Task: give the experimental result for Al2SiO4F2 (topaz, limpid topaz, listed as extraordinary, greatest principal value).
Answer: refractive index 1.62

Task: give the experimental result for KCl (at 467 nm).
Answer: refractive index 1.5

Task: give the experimental result for Ge (at 10270 nm, 297 K).
Answer: refractive index 4.0057

Task: give the experimental result for Zn5AgInS7 (at 532 nm, in the basal plane, 298 K).
Answer: refractive index 2.47

Q: What refractive index has been measured for ZrSiO4 (I41/amd, at 589 nm, zircon, birefringent crystal)?
A: 1.92.

Task: give the experimental result for Ca3(VO4)2(H2O)8.5 (at 589 nm, tetragonal, single index given).
Answer: refractive index 1.795

Q: What refractive index has been measured for Ca3Cr2(SiO4)3 (at 589 nm, uvarovite garnet)?
A: 1.838.

Task: give the experimental result for ZnS (P63mc, at 10600 nm, wurtzite, along c).
Answer: refractive index 2.219

Task: give the experimental result for CaF2 (Fm-3m, at 3800 nm, fluorite).
Answer: refractive index 1.411

Q: What refractive index has been measured for CsI (at 50000 nm)?
A: 1.64.

Q: What refractive index has been measured for H2O (at 656 nm, ice, in the basal plane)?
A: 1.3072.

Q: What refractive index has been measured for GaP (film, at 550 nm)?
A: 3.44.